Experiment gives Sr0.75Ba0.25Nb2O6 (tungsten bronze) a ferroelectric Curie temperature of 56 °C. Experiment gives NaNO2 (Imm2, upper limit of ferroelectric phase; intermediate phase up to 178 C, paraelectric above) a ferroelectric Curie temperature of 163 °C. Experiment gives LiTaO3 (trigonal, congruent composition) a ferroelectric Curie temperature of 610 °C. Experiment gives Na0.5Bi4.5Ti4O15 (ceramic, 0.1 Mn-doped, hot-forged, grain-oriented (F = 0.98)) a ferroelectric Curie temperature of 660 °C. Experiments find that (Na2O)8.3(BaO)40.1(Nb2O5)51.6 (peak temperature on heating) has a ferroelectric Curie temperature of 580 °C. Experiments find that BaTiO3 (perovskite) has a ferroelectric Curie temperature of 135 °C. Experiment gives (PbFe0.5Nb0.5O3)0.53(PbFe0.6667W0.3333O3)0.30(PbMg0.3333Nb0.6667O3)0.17(PbTiO3)0.05 (ceramic, perovskite, with 0.2 wt% Mn oxide) a ferroelectric Curie temperature of 35 °C. Experiments find that K0.49125Na0.49125Bi0.0175Nb0.9825Sc0.0175O3 (ceramic) has a ferroelectric Curie temperature of 351 °C. Experiments find that Bi3TaTiO9 (ceramic, textured, spark plasma sintered) has a ferroelectric Curie temperature of 850 °C. Experiment gives K8Sr42Nb108O316 a ferroelectric Curie temperature of 120 °C. Experiments find that BaTiO3 has a ferroelectric Curie temperature of 134 °C. Experiment gives BaTiO3 (ceramic, sintered at 1360 C without pressure, grain size 3.8 um) a ferroelectric Curie temperature of 112 °C. Experiments find that Pb0.79La0.21Ti0.9475O3 (ceramic) has a ferroelectric Curie temperature of 100 °C.